Xe (solid, for Xe-Xe, 4 K) by measurement -> bond length 4.313 Å
S12(CS2) (R-3m, rhombohedral, mean within S12 ring, for S-S) by measurement -> bond length 2.054 Å
NbSe3 (P21/m, monoclinic, shortest metal-anion distance, for Nb-Se) by measurement -> bond length 2.629 Å
SrPt(CN)4(H2O)5 (metal-metal distance along chain, for Pt-Pt) by measurement -> bond length 3.6 Å
Cr (Im-3m, α, bcc, for Cr-Cr, 298 K) by measurement -> bond length 2.49 Å
NiTe (P63/mmc, NiAs type, for Ni-Te) by measurement -> bond length 2.65 Å
MgF2 (mean octahedral M-X distance, for Mg-F) by measurement -> bond length 1.992 Å
Cl2 (orthorhombic, for Cl-Cl) by measurement -> bond length 1.98 Å